Values from experiment

formula, source, cohesive energy [kcal/mol]
PbO2, experimental, 232
La (heat of atomisation), experimental, 104
"U (sublimation enthalpy at 298 K, 298 K)", experimental, 128
"Pd (enthalpy of formation of gaseous atoms, 298 K)", experimental, 93
"Cu (enthalpy of vaporization, solid to gaseous atoms)", experimental, 81
"Mo (Im-3m, bcc, enthalpy of atomization)", experimental, 157
NaI, experimental, 120
"Li (bcc, enthalpy of atomization at 298 K, 298 K)", experimental, 39
"U (enthalpy of atomisation at 298 K, 298 K)", experimental, 125
"Er (enthalpy of atomization at 300 K, 300 K)", experimental, 70
"Tb (enthalpy of atomisation at 298 K, 298.15 K)", experimental, 93
Po (298 K), experimental, 34
"B (sublimation enthalpy at 0 K, average of reported values, 0 K)", experimental, 134
Nd3S4, experimental, 884
"K (Im-3m, bcc, heat of atomization at 0 K, 0 K)", experimental, 21
BeCl2 (298 K), experimental, 245